Experimental results

CuSO4 | measured | heat capacity 107 J/(mol K)
Ge2Sb2Te5 | measured | heat capacity 210 J/(mol K)